As measured, BeMg3Al8O16 (at 589 nm, taaffeite, in the basal plane) is found to have a refractive index of 1.7.